Laboratory data

[measured] GaAs (vacuum-cleaved surface): electron affinity = 4.07 eV